Laboratory data

- Rh (mean, mostly over 0-100 C): linear thermal expansion coefficient (lab-measured) 9 10⁻⁶/K
- Al (commercial purity, 293 to 373 K): linear thermal expansion coefficient (lab-measured) 24 10⁻⁶/K
- Na (polycrystal, 80 to 273 K): linear thermal expansion coefficient (lab-measured) 59.8 10⁻⁶/K
- Ti (along a, 301 to 428 K): linear thermal expansion coefficient (lab-measured) 9.5 10⁻⁶/K
- Se (amorphous, glass, below Tg): linear thermal expansion coefficient (lab-measured) 40 10⁻⁶/K
- Mo2B (tetragonal): linear thermal expansion coefficient (lab-measured) 7.74 10⁻⁶/K
- Al2O3 (ceramic, 99.6% pure, 3.88 g/cm3, 298 to 873 K): linear thermal expansion coefficient (lab-measured) 7.5 10⁻⁶/K
- CaF2 (fluorite, 298 to 623 K): linear thermal expansion coefficient (lab-measured) 22.5 10⁻⁶/K
- Cu (oxygen-free copper): linear thermal expansion coefficient (lab-measured) 16.8 10⁻⁶/K
- Al6Si2O13 (mullite, packaging-grade ceramic, 298 K): linear thermal expansion coefficient (lab-measured) 4.2 10⁻⁶/K
- TiO2 (rod sample of coating material, 323 to 723 K): linear thermal expansion coefficient (lab-measured) 9.4 10⁻⁶/K
- LiH (673 K): linear thermal expansion coefficient (lab-measured) 50 10⁻⁶/K